{"formula": "K0.5Na0.5NbO3 (film, at 10 or 100 kHz)", "source": "experimental", "static permittivity": 234.7}